composition	isomer shift (measured) [mm/s]
Ca0.2Fe1.4Mg1.2Si3.5Al0.3O10(OH)2 (smectite, against Fe metal; tetrahedral Fe3+, 9% of area, for Fe, 298 K)	0.24
Ti0.907Fe0.093 (β, bcc, against α-Fe; second-order Doppler shift separated by Debye-model fit, for Fe)	-0.154
FeZnF5(H2O)2 (relative to metallic Fe, for Fe, 80 K)	0.55
EuBr2 (151Eu, Eu2+, against Eu2O3, for Eu, 298 K)	-14.02
TmFe4B4 (R1+eFe4B4 tetragonal (eta phase), relative to iron at room temperature; approximate formula, slight rare-earth excess, for Fe, 300 K)	0.024
Eu1.85Ce0.15CuO4 (I4/mmm, ceramic, T', relative to EuF3; sintered 1100 C, argon annealed 875 C, for Eu, 298 K)	0.764
CaFe3Si2O8(OH) (ilvaite, relative to Fe; Fe2+, area fraction 0.35, for Fe, 298 K)	1.06
NpCl4 (relative to NpAl2, for Np)	-3.4
Fe2O3 (Ia-3, film, β, bixbyite, relative to iron metal, b site, for Fe, 295 K)	0.331
Fe (dilute Au impurity in host (197Pt-doped), relative to Au metal, for Au, 4.2 K)	5.1
Ta (Ta metal absorber against 181W in W metal source, 6.2 keV line, for Ta)	0.857
Mg0.756Mn0.244Fe2O4 (powder, against Co57 in stainless steel source, for Fe)	0.4
FeF2 (relative to stainless steel, second-order Doppler shift included, for Fe)	1.47
Fe (α, relative to α-Fe at room temperature, for Fe, 4.2 K)	0.1
YSr2Cu2.9Fe0.1O7 (relative to alpha-Fe; doublet III, octahedral Fe on Cu(1) site; oxygen content nominal, for Fe, 298 K)	0.14
CsBi2 (relative to BaAl4, converted from 133Ba/CaF2 reference via CsCl, for Cs, 4.2 K)	-0.209